Measured properties

compound & method & diffusion coefficient [cm²/s] \\
\hline
Ni0.826Cr0.097Al0.077 (ternary interdiffusion, diagonal term AlAl, Ni as solvent, for Al, 1373 K) & experiment & 2.2e-10 \\
CoS (polycrystal, derived from sulfidation rate constant of growing scale, for Co, 973 K) & experiment & 9.8e-09 \\
Pd (for H, 465.65 K) & experiment & 1.21e-05 \\
GaN (Mg+N implanted, gyrotron anneal only, 100 nm below Matano plane, for Mg, 1693 K) & experiment & 3.4e-12 \\
Sn (I41/amd, β, for Sn, along a, 496.3 K) & experiment & 9.29e-11 \\
CoO (at unit O2 pressure; varies as pO2^0.28, for Co, 1623 K) & experiment & 5.1e-08 \\
Fe (γ, for Co, 1373 K) & experiment & 3.4e-12 \\
ZnSe (approximate value, for S, 1333 K) & experiment & 8e-12 \\
Fe (Fm-3m, γ (fcc), for N, 1373 K) & experiment & 3.8e-07 \\
U (α, for U, along [100], 913 K) & experiment & 2e-13 \\
K (approximate value, for Au, 290 to 294 K) & experiment & 5e-06 \\
CdTe (effective, at Cd pressure 0.04 Pa, for P, 1223 K) & experiment & 4e-09 \\
Ag (2 at% solute in source alloy, for In, 1168 K) & experiment & 1.3e-08 \\
Cu0.72Zn0.28 (α, partial (intrinsic) chemical diffusion coefficient, for Zn, 1163 K) & experiment & 6.3e-08 \\
La2NiO4 (K2NiF4 type, tracer self-diffusion, oxygen-hyperstoichiometric (O4+delta), for O, 973 K) & experiment & 3.4e-08 \\
C (graphite, for C, along c, 2473 K) & experiment & 2.5e-14 \\